Laboratory data

As measured, Cs3CoCl5 (Curie-Weiss fit 80-300 K; another study found Curie law) is found to have a Curie-Weiss temperature of -8 K. As measured, Ho2(SO4)3(H2O)8 is found to have a Curie-Weiss temperature of -7 K. TmSe0.32Te0.68 was studied experimentally, and its Curie-Weiss temperature equals -2 K. GdAuSn (P63/mmc, CaIn2 type) was studied experimentally, and its Curie-Weiss temperature equals -10 K. As measured, ZnCo2O4 (Fd-3m, spinel, weak paramagnetism, sample dependent) is found to have a Curie-Weiss temperature of -64 K. ZnCu3(OH)6Cl2 (herbertsmithite, approximate value) was studied experimentally, and its Curie-Weiss temperature equals -300 K. As measured, GdC2 is found to have a Curie-Weiss temperature of 41.3 K. Ru(NH3)5Cl3 (powder, fit over 1.2-4.2 K) was studied experimentally, and its Curie-Weiss temperature equals -1.36 K. As measured, Fe1.2In1.87Se4 (R-3m, ZnIn2S4-type three-packet polytype) is found to have a Curie-Weiss temperature of -205 K. As measured, PrBa2Cu3O7 (Pmmm, powder, orthorhombic, oxygen partly redistributed to O(5) site) is found to have a Curie-Weiss temperature of -4.4 K. As measured, U2.9Ni3Sn3.9 (I-43d, Y3Au3Sb4 type, modified Curie-Weiss fit above 25 K) is found to have a Curie-Weiss temperature of -50 K. As measured, Dy (polycrystal) is found to have a Curie-Weiss temperature of 160 K. As measured, Pd0.93Gd0.07 is found to have a Curie-Weiss temperature of 3 K. Gd6Br7C2 was studied experimentally, and its Curie-Weiss temperature equals 41 K. As measured, NdRu4Sb12 (Im-3, filled skutterudite) is found to have a Curie-Weiss temperature of -28 K. As measured, Co (crystalline, approximate, extrapolated from paramagnetic state) is found to have a Curie-Weiss temperature of 1413 K. TmOs2Si2 was studied experimentally, and its Curie-Weiss temperature equals 64 K. CoCr0.25Ga0.75 (quenched) was studied experimentally, and its Curie-Weiss temperature equals 295 K. As measured, GeCo2O4 (spinel) is found to have a Curie-Weiss temperature of 81 K. As measured, HoCr4Al8 (I4/mmm, ThMn12 type) is found to have a Curie-Weiss temperature of -5 K. GdBe13 was studied experimentally, and its Curie-Weiss temperature equals 35 K. As measured, Sr2CaReO6 (P21/c, double perovskite) is found to have a Curie-Weiss temperature of -443 K. DyCoO3 (powder, fit 365-625 K, 365 to 625 K) was studied experimentally, and its Curie-Weiss temperature equals -47 K. Fe3W3C (η-carbide type) was studied experimentally, and its Curie-Weiss temperature equals -1 K.